[measured] ZnSe (polycrystal, approximate, hot-pressed, infrared): refractive index = 2.44
[measured] TiO2 (I41/amd, at 671 nm, anatase, in the basal plane): refractive index = 2.5183
[measured] SiO2 (at 589 nm, quartz, approximate mean, 298 K): refractive index = 1.55
[measured] PbSe (at 488 nm): refractive index = 2.36
[measured] Fe2(SO4)3 (at 589 nm, biaxial form, greatest principal value): refractive index = 1.818
[measured] BaClF (at 589 nm, in the basal plane, 298 K): refractive index = 1.64
[measured] Mn3B7O13Cl (at 589 nm, chambersite, middle principal value): refractive index = 1.737
[measured] Na6Si2O7(H2O)11 (at 589 nm, least principal value): refractive index = 1.502